Values from experiment

## Fe (Im-3m, bcc, 298 K)
Lab-measured results
unit cell: a = 2.861 Å

## Cu1.5Mo6S6Br2 (hexagonal axes)
Lab-measured results
unit cell: a = 9.6 Å, c = 10.34 Å

## V4O7 (triclinic, Andersson-Jahnberg cell, 298 K)
Lab-measured results
unit cell: a = 5.509 Å, b = 7.008 Å, c = 12.256 Å

## Fe3C (orthorhombic)
Lab-measured results
unit cell: a = 4.524 Å, b = 5.089 Å, c = 6.743 Å

## TbHg2 (P-3m1, CeCd2 type)
Lab-measured results
unit cell: a = 4.833 Å, c = 3.487 Å

## Fe9S8 (iron-pentlandite)
Lab-measured results
unit cell: a = 10.5 Å

## BaFe12O19 (P63/mmc, film, 500 nm film annealed 60 min)
Lab-measured results
unit cell: a = 5.862 Å, c = 23.164 Å

## Ca2Mg(AsO4)2(H2O)2 (talmessite)
Lab-measured results
unit cell: a = 5.874 Å, b = 6.943 Å, c = 5.537 Å

## Mg3B2O(OH)4(PO4)2(H2O)6 (lüneburgite, monoclinic)
Lab-measured results
unit cell: b = 7.553 Å

## Pb10(PO4)6F2 (P63/m, apatite)
Lab-measured results
unit cell: a = 9.777 Å

## UAl3 (cubic)
Lab-measured results
unit cell: a = 4.287 Å

## BeO (P63mc, wurtzite)
Lab-measured results
unit cell: a = 2.695 Å, c = 4.39 Å

## Nb2O5 (T, orthorhombic)
Lab-measured results
unit cell: c = 3.94 Å

## MgTm (Pm-3m, CsCl type)
Lab-measured results
unit cell: a = 3.749 Å

## SiO2 (keatite)
Lab-measured results
unit cell: a = 7.46 Å, c = 8.59 Å

## Mn4Nd6(SiO4)6(OH)2 (P63/m, apatite)
Lab-measured results
unit cell: a = 9.5 Å, c = 6.9 Å

## Ti0.75Rh0.25 (Im-3m, β-Ti, annealed at 800 to 1100 C)
Lab-measured results
unit cell: a = 3.164 Å

## Bi2Sr2CuO6 (Bi2201)
Lab-measured results
unit cell: c = 24.6 Å

## Pd3Pb2 (plumbopalladinite)
Lab-measured results
unit cell: a = 4.465 Å, c = 5.709 Å

## TiSTe (P-3m1, CdI2 type)
Lab-measured results
unit cell: a = 3.586 Å, c = 6.192 Å

## Nb0.767Sn0.233 (Pm-3n, powder, A15, annealed at 700 C and quenched)
Lab-measured results
unit cell: a = 5.284 Å

## K0.5Bi0.5TiO3 (P4mm, ceramic, tetragonal perovskite, 298 K)
Lab-measured results
unit cell: c = 4.002 Å

## CeAl3(PO4)2(OH)6 (R-3m, alunite-type)
Lab-measured results
unit cell: a = 6.972 Å, c = 16.261 Å

## Fe14BNd2H4.9 (tetragonal)
Lab-measured results
unit cell: a = 8.984 Å, c = 12.365 Å